Ge3Sn9Sb2Te15 (cubic, quenched metastable high-temperature phase) | experimental | density 6.35 g/cm³